B4LuRu4 is metallic, so its band gap is 0 eV. YB2C2 has a band gap of 0 eV. It is a metal. The accepted value for the band gap of CsGeB3O7 is 5.76 eV. Titanium diboride has a band gap of 0 eV. It is a metal.